Experimental results

[experimental] PrSn3 (278 K): unit cell = a = 4.715 Å